Values from experiment

By experiment, one obtains for PbSe (low temperature, value not stated; from injection laser data) a band gap of 0.15 eV.
Measurements on GaSb (extrapolated to 0 K, Varshni fit, 0 K) yield a band gap of 0.81 eV.
Measurements on ZrTe5 (approximate, chemical vapour transport grown, resistivity peak at 145 K) yield a band gap of 0.01 eV.
Measurements on Zn0.89Cd0.11Se0.61Te0.39 (film, low temperature, epitaxial layer, photocurrent spectra) yield a band gap of 2.22 eV.
By experiment, one obtains for Bi2Te3 (trigonal) a band gap of 0.13 eV.
By experiment, one obtains for CdTe (295 K) a band gap of 1.55 eV.
By experiment, one obtains for Zn0.91Cd0.09Se0.91Te0.09 a band gap of 2.3 eV.
By experiment, one obtains for Cu2GeSe3 (diamond type) a band gap of 0.8 eV.
Measurements on In2O3 yield a band gap of 3.0 eV.
By experiment, one obtains for CdS (cubic) a band gap of 2.41 eV.
Measurements on Tl6I4S (direct) yield a band gap of 2.04 eV.
Measurements on Cs2TiBr6 (vacancy-ordered perovskite, direct) yield a band gap of 1.8 eV.
By experiment, one obtains for CdS (hexagonal, direct, 300 K) a band gap of 2.4 eV.
By experiment, one obtains for Se (gray, 300 K) a band gap of 1.8 eV.
By experiment, one obtains for GaAs0.6P0.4 a band gap of 1.92 eV.
Measurements on Ga0.51In0.49P (film, lattice-matched on GaAs) yield a band gap of 1.88 eV.